Reported measurements

Task: give the experimental result for HoNi1.985Co0.015B2C (ferromagnetic ab planes stacked antiferromagnetically along c).
Answer: magnetic order antiferromagnetic

Q: What magnetic order has been measured for (NH4)2CuCl4(H2O)2 (P42/mnm, K2CuCl4·2H2O type)?
A: ferromagnetic.